{"formula": "Al2O3 (ceramic, 99.5% dense)", "source": "lab-measured", "Young's modulus [GPa]": 372}
{"formula": "Cu0.53Ni0.47 (300 K)", "source": "lab-measured", "Young's modulus [GPa]": 172}
{"formula": "(ZrO2)0.8(Y2O3)0.2 (cubic, static modulus, after annealing, 293 K)", "source": "lab-measured", "Young's modulus [GPa]": 185}
{"formula": "Fe32Ni36Cr14P12B6 (amorphous)", "source": "lab-measured", "Young's modulus [GPa]": 144}
{"formula": "SiO2 (amorphous, fused quartz fibre, 99.999% SiO2)", "source": "lab-measured", "Young's modulus [GPa]": 69}
{"formula": "P (black phosphorus, few layers, approximate, along zigzag)", "source": "lab-measured", "Young's modulus [GPa]": 59}
{"formula": "YH2 (film)", "source": "lab-measured", "Young's modulus [GPa]": 135}
{"formula": "SiC (298 K)", "source": "lab-measured", "Young's modulus [GPa]": 460}